Measured properties

By experiment, one obtains for CdS (hexagonal, free (constant stress), in the basal plane) a static permittivity of 9.35.

By experiment, one obtains for AlN (P63mc, wurtzite, at 8.5 GHz, 1153 K) a static permittivity of 8.77.

By experiment, one obtains for BaTiO3 (ceramic, at 10 kHz, pellet sintered at 1100 C, powder from oxalate pyrolysis, 298 K) a static permittivity of 1620.

By experiment, one obtains for BaTiO3 (tetragonal, unclamped (stress-free), derived from measured constants, along a, 296 K) a static permittivity of 4400.

Measurements on LiNbO3 (bulk, along nonpolar axis, in the basal plane) yield a static permittivity of 83.

Measurements on Si (at 245 GHz, 298 K) yield a static permittivity of 11.42.

By experiment, one obtains for Gd2(MoO4)3 (orthorhombic, small-signal, along c, 298 K) a static permittivity of 10.

Measurements on ZrO2 (film, approximate) yield a static permittivity of 20.